Values from experiment

- Nb0.98W0.02 (polycrystal, for W, 2680 K): diffusion coefficient (lab-measured) 4.35e-09 cm²/s
- Nb0.95W0.05 (polycrystal, for Zr, 2680 K): diffusion coefficient (lab-measured) 3.28e-08 cm²/s
- Fe (Im-3m, α, dilute solid solution, for H, 1073 K): diffusion coefficient (lab-measured) 0.00021 cm²/s
- Ag0.872Pd0.128 (partial (intrinsic) coefficient in chemical gradient, for Pd, 983 K): diffusion coefficient (lab-measured) 2.08e-11 cm²/s
- Ag0.834Zn0.166 (for Zn, 973 K): diffusion coefficient (lab-measured) 4.6e-09 cm²/s
- Au0.83Pd0.17 (partial (intrinsic) coefficient in chemical gradient, for Au, 1048 K): diffusion coefficient (lab-measured) 7.26e-12 cm²/s
- La1.9Sr0.1NiO4 (K2NiF4 type, tracer D*, oxygen-excess (4+delta), for O, 973 K): diffusion coefficient (lab-measured) 1e-08 cm²/s
- V0.175Zr0.195Ti0.63 (main ternary interdiffusion coefficient, Ti solvent-fixed frame, for V, 1073 K): diffusion coefficient (lab-measured) 2.9e-10 cm²/s
- Al2O3 (ruby, doped with 0.5 mass% Cr, for Fe, 1623 K): diffusion coefficient (lab-measured) 5.17e-13 cm²/s
- Pd (palladium hydride, for H, 298 K): diffusion coefficient (lab-measured) 5e-07 cm²/s
- Ge (for Ag, 983 K): diffusion coefficient (lab-measured) 5e-07 cm²/s
- Si (for Bi, 1429 K): diffusion coefficient (lab-measured) 1e-13 cm²/s
- In (for In, 428.65 K): diffusion coefficient (lab-measured) 1.14e-09 cm²/s
- Si (for Cu, 1373 K): diffusion coefficient (lab-measured) 0.0001 cm²/s
- CdTe (self-diffusion, near the melting point, for Cd): diffusion coefficient (lab-measured) 1e-07 cm²/s
- Fe (Fm-3m, γ (fcc), for Co, 1373 K): diffusion coefficient (lab-measured) 2.5e-12 cm²/s
- CdTe (interdiffusion, metal saturated, extrapolated to pure compound, for Se, 823 K): diffusion coefficient (lab-measured) 2e-14 cm²/s
- Fe (Fm-3m, γ, dilute solid solution, for Mo, 1373 K): diffusion coefficient (lab-measured) 4e-11 cm²/s
- CdTe (approximate value, for Li, 573 K): diffusion coefficient (lab-measured) 1.5e-10 cm²/s
- La1.9Sr0.1NiO4 (K2NiF4 type, tracer self-diffusion, oxygen-hyperstoichiometric (O4+delta), for O, 973 K): diffusion coefficient (lab-measured) 1e-08 cm²/s
- Li4Ti5O12 (Fd-3m, spinel, chemical diffusion coefficient, approximate, for Li, 298 K): diffusion coefficient (lab-measured) 2e-08 cm²/s
- Si (polycrystal, effective value in polysilicon, retarded by grain-boundary trapping, approximate, for H, 623 K): diffusion coefficient (lab-measured) 5e-13 cm²/s
- ZnMo6S8 (chemical diffusion coefficient, in aprotic electrolyte, for Zn, 300 K): diffusion coefficient (lab-measured) 1.5e-09 cm²/s
- La0.95Sr0.05MnO3 (tracer D*, 1 atm O2, for O, 1173 K): diffusion coefficient (lab-measured) 2.44e-13 cm²/s
- Ti (polycrystal, α, for Ni, 912 K): diffusion coefficient (lab-measured) 6.7e-10 cm²/s
- Al2O3 (sapphire, for Cr, 1623 K): diffusion coefficient (lab-measured) 4.43e-13 cm²/s
- Pu (1.7 at% Mg, for Mg, 693 K): diffusion coefficient (lab-measured) 2.1e-11 cm²/s
- KBr (solute given as Br2 gas, not self-diffusion, for Br, 873 K): diffusion coefficient (lab-measured) 0.000264 cm²/s
- SrFe0.67Co0.33O3 (perovskite, oxygen vacancy diffusion coefficient, not tracer; oxygen-deficient, for O, 1273 K): diffusion coefficient (lab-measured) 4.73e-06 cm²/s
- Cu (interdiffusion, 2.4-3.5 at.% Au initially, for Au, 1243 K): diffusion coefficient (lab-measured) 1.4e-09 cm²/s
- Si (film, inside grains of polysilicon, implanted As, 18.5 h diffusion, for As, 1073 K): diffusion coefficient (lab-measured) 3.5e-17 cm²/s
- AgBr (0-0.1 mol% dopant, for Cu, 523 K): diffusion coefficient (lab-measured) 8e-07 cm²/s